Laboratory data

| compound | pressure derivative of the bulk modulus, experimental |
|---|---|
| BeSe | 4 |
| Ge | 4.6 |
| Fe2SiO4 (Fd-3m, ahrensite) | 5.5 |
| RbI (260 K) | 5.407 |
| Os (P63/mmc, powder, hcp, isothermal, third-order Birch-Murnaghan fit, quasi-hydrostatic, 298 K) | 5 |
| Pd (300 K) | 5.3 |
| Cu (Fm-3m, polycrystal, fcc) | 5.5 |
| Zr (α) | 4.11 |